Laboratory data

Researchers measured MgO (Fm-3m, rock salt, 293 K) and found that its shear modulus is 130 GPa.
When Nb4AlC3 (413 MAX phase, along c) is measured, the shear modulus is 153 GPa.